Measured properties

Task: give the experimental result for PdIn3 (D8f, approximate composition).
Answer: unit cell a = 9.42 Å

Q: What unit cell has been measured for NH4H2PO4 (I-42d, paraelectric, KH2PO4 type, 298 K)?
A: a = 7.479 Å.

Task: give the experimental result for Bi6Ti3Fe2O18 (Aurivillius, orthorhombic).
Answer: unit cell a = 5.465 Å, b = 5.454 Å, c = 49.332 Å

Q: What unit cell has been measured for HgIn2Te4 (I-42m, defect stannite, 298 K)?
A: a = 6.17 Å, c = 12.3 Å.

Q: What unit cell has been measured for K4Fe(CN)6(H2O)3 (I41/a, tetragonal)?
A: a = 9.41 Å, c = 33.67 Å.

Task: give the experimental result for GdSi2 (GdSi2 type, along a).
Answer: unit cell a = 4.09 Å

Q: What unit cell has been measured for Lu3Co4Ge13 (Y3Co4Ge13 type)?
A: a = 8.694 Å.

Q: What unit cell has been measured for Se (β (monoclinic))?
A: a = 12.766 Å, b = 8.056 Å, c = 9.269 Å.

Q: What unit cell has been measured for Ba7.97Ga12.0Al3.83Sn30.2 (I-43m, type-VIII clathrate, 300 K)?
A: a = 11.612 Å.

Task: give the experimental result for Zr5Sb3Si (P63/mcm, Mn5Si3 type, Si-filled).
Answer: unit cell a = 8.569 Å, c = 5.793 Å

Q: What unit cell has been measured for Sm2O3 (cubic)?
A: a = 10.85 Å.

Q: What unit cell has been measured for ZrTiO4 (powder, α-PbO2 type)?
A: a = 4.804 Å, b = 5.482 Å, c = 5.031 Å.

Task: give the experimental result for Na4.24Ag1.76Ge2Se7 (monoclinic).
Answer: unit cell a = 9.723 Å, b = 10.547 Å, c = 15.236 Å

Q: What unit cell has been measured for Eu3B3N6 (trigonal)?
A: a = 11.937 Å, c = 6.807 Å.

Task: give the experimental result for Na2ZrSi6O15(H2O)3 (elpidite, doubled c cell, Z = 4).
Answer: unit cell a = 7.14 Å, b = 14.68 Å, c = 14.65 Å

Q: What unit cell has been measured for GaTa4Se8 (F-43m, polycrystal, cubic lacunar spinel, 298 K)?
A: a = 10.385 Å.